Experiment gives Ni0.5Fe0.5 (cubic, K1, 298 K) a magnetic anisotropy constant of 0.0033 MJ/m³.

Experiment gives CrO2 (298 K) a magnetic anisotropy constant of 0.022 MJ/m³.

Experiments find that MnFe2O4 (K1) has a magnetic anisotropy constant of -0.004 MJ/m³.

Experiment gives Co0.81Cr0.19 (film, hcp, 100 nm c-axis textured sputtered film on Ge/SiO2/Si) a magnetic anisotropy constant of 0.13 MJ/m³.